Values from experiment

As measured, KFe3H8(PO4)6(H2O)6 (at 589 nm, in the basal plane) is found to have a refractive index of 1.595.

NH4CNS (at 589 nm, middle principal value, 298 K) was studied experimentally, and its refractive index equals 1.685.

As measured, LiNbO3 (at 532 nm, along c) is found to have a refractive index of 2.233.

YAlO3 (orthorhombic perovskite, Nd-doped, along b) was studied experimentally, and its refractive index equals 1.96.

As measured, Mg3(BO3)2 (at 589 nm, orthorhombic, middle principal value) is found to have a refractive index of 1.6537.

Ca2Al2SiO7 (at 589 nm, gehlenite, single value for birefringent crystal) was studied experimentally, and its refractive index equals 1.67.

As measured, Li2S2O6(H2O)2 (at 589 nm, greatest principal value, 298 K) is found to have a refractive index of 1.5788.

SiO2 (at 2000 nm, crystalline, in the basal plane) was studied experimentally, and its refractive index equals 1.52.

As measured, SrB4O7 (at 589 nm, greatest principal value) is found to have a refractive index of 1.7377.

As measured, Ce2(SO4)3(H2O)4 (at 589 nm, monoclinic, greatest principal value) is found to have a refractive index of 1.628.

V (at 590 nm) was studied experimentally, and its refractive index equals 2.31.

As measured, Cr2O3 (powder, at 589 nm, pigment) is found to have a refractive index of 2.5.